Experimental results

composition, source, isomer shift [mm/s]
"Cu (dilute 197Au impurity in the host lattice, against metallic gold, for Au)", experimental, 4.2